According to lab measurements, MoS2 (at 370 nm, molybdenite, in air, unpolarised, mean over grains of varied orientation in polished ore) has a reflectance of 26.8 %.